Take the band gap of RuSb2Te to be around 1.2 eV.

What is the band gap of CeRhGe3? It has none, as it is a metal.